Values from experiment

BaCl2 (293 K) by measurement -> heat capacity 76.5 J/(mol K)
Fe0.947O (Fm-3m, wüstite, 298 K) by measurement -> heat capacity 48.12 J/(mol K)
BaCO3 (Pnma, witherite, 298.15 K) by measurement -> heat capacity 85.4 J/(mol K)
Ni by measurement -> heat capacity 26.4 J/(mol K)
AlPO4 (298 K) by measurement -> heat capacity 93.2 J/(mol K)
Co3O4 (298.15 K) by measurement -> heat capacity 123.04 J/(mol K)
TiO2 (300 K) by measurement -> heat capacity 54.6 J/(mol K)
Ti (mean over 0-100 C, 273 to 373 K) by measurement -> heat capacity 25.25 J/(mol K)
Pb (fcc, 293 K) by measurement -> heat capacity 26.7 J/(mol K)
C (Fd-3m, diamond, 298 K) by measurement -> heat capacity 6.03 J/(mol K)
CrB (298.15 K) by measurement -> heat capacity 35.8 J/(mol K)
Fe3O4 (298 K) by measurement -> heat capacity 148.7 J/(mol K)